How wide is the energy gap in Ag₈GeS₆? It's 1.39 eV.

PdSSe exhibits an energy gap of around 0.65 eV.

How wide is the energy gap in PbSnS₃? It's 1.05 eV.

What is the energy gap of Al₂S₃? It is around 4.1 eV.

Y₄Si₃S₁₂ is a semiconductor. Its energy gap is 2.5 eV.

The conduction band of In₄S₅ lies about 0.9 eV above its valence band.